SiC (P63mc, film, 1e+17 carriers per cm³, 6H, n-type (N-doped), Si face, carriers = Nd-Na, with Au) | measured | Schottky barrier for electrons 1.2 eV
SiO2 (amorphous, film, SiO2 electron affinity taken as 0.9 eV, with Cu) | measured | Schottky barrier for electrons 3.8 eV
CdSe (vacuum cleaved, with Au, 300 K) | measured | Schottky barrier for electrons 0.49 eV
SiC (F-43m, film, (100) face, 3C, grown on Si, with Co) | measured | Schottky barrier for electrons 0.69 eV
GaN (approximate, with Au) | measured | Schottky barrier for electrons 1 eV
GaAs (n-type, with Cu, 300 K) | measured | Schottky barrier for electrons 0.82 eV
GaAs (n-type, CE surface, with Au, 300 K) | measured | Schottky barrier for electrons 0.91 eV
Si ((111) face, type-B epitaxial NiSi2, with NiSi2) | measured | Schottky barrier for electrons 0.78 eV
GaAs ((110) face, n-type, atomically clean surface, with Be, 300 K) | measured | Schottky barrier for electrons 0.82 eV
In2O3 (melt-grown, cleaved in ultrahigh vacuum, with Ag) | measured | Schottky barrier for electrons 0.22 eV
Ge (n-type, with Rh, 300 K) | measured | Schottky barrier for electrons 0.4 eV
SiC (P63mc, 6H, n-type, oxide-like interface layer suspected, with Cr) | measured | Schottky barrier for electrons 0.68 eV
Si (n-type Si, polycrystalline metal, (100) and (111) faces, with Ir) | measured | Schottky barrier for electrons 0.88 eV
Si (typical value, n-type, with Al) | measured | Schottky barrier for electrons 0.72 eV
Si (n-type Si, with Pd) | measured | Schottky barrier for electrons 0.77 eV
CdSe (with Ag, 300 K) | measured | Schottky barrier for electrons 0.43 eV
CdS (chemically prepared surface, with Pd, 298 K) | measured | Schottky barrier for electrons 0.61 eV
GaN (n-type, approximate, with Pt) | measured | Schottky barrier for electrons 1.1 eV
SiC ((0001) face, 4H, hydrogen-intercalated epitaxial graphene contact, no buffer layer, with C) | measured | Schottky barrier for electrons 0.75 eV
GaN (with Pd) | measured | Schottky barrier for electrons 0.96 eV
ZnO (n-type, highest reported value, with Cu, 300 K) | measured | Schottky barrier for electrons 0.45 eV
ZnS (α, n-type, with Au) | measured | Schottky barrier for electrons 2.1 eV
GaAs (FATFET gate, Ti-Pt-Au stack, ideality factor 1.17, with Ti, 298 K) | measured | Schottky barrier for electrons 0.66 eV
SrTiO3 (Nb-doped substrate, thin-film SrRuO3 contact, with SrRuO3, 120 K) | measured | Schottky barrier for electrons 1.1 eV